Measurements on NaAlO2 (298 K) yield a formation enthalpy of -1136 kJ/mol. By experiment, one obtains for ZrN (Fm-3m, B1) a formation enthalpy of -368.4 kJ/mol.